Laboratory data

Q: What core-level binding energy has been measured for ZrO2 (film, 3d5/2, surface oxide on Zr-C coating with 63 at.% C, for Zr, 298 K)?
A: 183.1 eV.

Q: What core-level binding energy has been measured for KI (4d3/2, for I)?
A: 51.8 eV.

Task: give the experimental result for KI (4p, for I).
Answer: core-level binding energy 122.1 eV

Q: What core-level binding energy has been measured for CdTe ((-1-1-1) face, 4d5/2, relative to valence band top, (111)B orientation, for Cd)?
A: 10.145 eV.

Task: give the experimental result for Pb (4f7/2, for Pb).
Answer: core-level binding energy 136.8 eV

Task: give the experimental result for SmF3 (3d5/2, relative to vacuum level, for Sm).
Answer: core-level binding energy 1091.6 eV

Q: What core-level binding energy has been measured for Au (4p3/2, for Au)?
A: 546.5 eV.

Q: What core-level binding energy has been measured for W (5s, for W)?
A: 77 eV.

Q: What core-level binding energy has been measured for Ir (5s, for Ir)?
A: 95.2 eV.

Q: What core-level binding energy has been measured for Si (2p, typical value for elemental Si, referenced to adventitious C 1s at 285.0 eV, for Si)?
A: 99.6 eV.

Task: give the experimental result for LiNi0.78Co0.1Mn0.1Cr0.02O2 (2p3/2, second fitted Cr6+ component, C 1s = 284.6 eV, for Cr).
Answer: core-level binding energy 579.4 eV

Task: give the experimental result for Ir (4p1/2, for Ir).
Answer: core-level binding energy 577.6 eV

Q: What core-level binding energy has been measured for CuSO4 (2p3/2, for Cu)?
A: 935.5 eV.

Task: give the experimental result for La (5s, for La).
Answer: core-level binding energy 34.3 eV

Task: give the experimental result for CsI (5p, relative to vacuum, charging corrected, for Cs).
Answer: core-level binding energy 15.1 eV

Task: give the experimental result for Cd (4d5/2, relative to Fermi level, for Cd).
Answer: core-level binding energy 10.5 eV

Task: give the experimental result for WO3 (film, 4f7/2, in passive film on Ni superalloy, for W).
Answer: core-level binding energy 35.5 eV

Task: give the experimental result for Co30Cr20Ni20Mo20Ti10 (film, 2p3/2, C 1s set to 284.6 eV, for Ti).
Answer: core-level binding energy 455.02 eV

Task: give the experimental result for ZnO (P63mc, powder, wurtzite, 2p1/2, for Zn).
Answer: core-level binding energy 1044.7 eV

Q: What core-level binding energy has been measured for Au (4f7/2, Al K-alpha source, for Au)?
A: 83.98 eV.

Task: give the experimental result for Tc (2p3/2, for Tc).
Answer: core-level binding energy 2677 eV

Q: What core-level binding energy has been measured for Ge (3d, bulk reference value, for Ge)?
A: 28.95 eV.

Q: What core-level binding energy has been measured for ZnO (powder, hexagonal, O 1s, lowest-energy fitted component, assigned to lattice O2-, for O)?
A: 529.6 eV.

Q: What core-level binding energy has been measured for K2PtCl4 (Pt 4f7/2, for Pt)?
A: 73.1 eV.